Measured properties

- Sc3In (P63/mmc, hexagonal): Curie-Weiss temperature (lab-measured) 16 K
- CeGa2 (P6/mmm, AlB2 type, in the basal plane): Curie-Weiss temperature (lab-measured) 22 K
- Er0.75Pr0.25 (polycrystal): Curie-Weiss temperature (lab-measured) 23 K
- UPt2Si2 (P4/nmm, CaBe2Ge2 type, in the basal plane): Curie-Weiss temperature (lab-measured) -98 K